## Si (Fd-3m, diamond, 300 K)
Experimental results
electron mobility: 1430 cm²/(V s)

## Cd0.2Hg0.8Te (2e+14 carriers per cm³, n-type, undoped, THM-grown, 77 K)
Experimental results
electron mobility: 140000 cm²/(V s)

## PbTe (cubic, 300 K)
Experimental results
electron mobility: 1800 cm²/(V s)

## GaP0.9As0.1 (4e+17 carriers per cm³, 125 K)
Experimental results
electron mobility: 300 cm²/(V s)

## Ce3Te4 (298 K)
Experimental results
electron mobility: 4.2 cm²/(V s)

## InAs (F-43m, 1e+19 carriers per cm³, zincblende, approximate, doping about 1e19 cm-3, 300 K)
Experimental results
electron mobility: 13000 cm²/(V s)

## GaAs (impure n-type, resistivity 0.13 ohm cm, Hall coefficient 230 cm3/C, Hall)
Experimental results
electron mobility: 1800 cm²/(V s)

## Ag2Te (P2/c, β, monoclinic, 300 K)
Experimental results
electron mobility: 10000 cm²/(V s)

## GaAs (film, 4.7e+18 carriers per cm³, n-type, S-doped, as grown, Hall, 300 K)
Experimental results
electron mobility: 1300 cm²/(V s)

## GaAs (film, 2e+16 carriers per cm³, n-type epitaxial layer, unintentionally doped, Hall, 298 K)
Experimental results
electron mobility: 4600 cm²/(V s)

## SiC (6H, in the basal plane, 298 K)
Experimental results
electron mobility: 450 cm²/(V s)

## Si (lightly doped, approximate)
Experimental results
electron mobility: 1400 cm²/(V s)